composition, source, unit cell
Fe6(PO4)4(OH)5(H2O)4 (beraunite), measured, "a = 20.953 Å, b = 5.171 Å, c = 19.266 Å"